What is the bandgap of CeCoGe3? It has none, as it is a metal.

Y3Ru4Ge13 is a metal (Eg = 0 eV).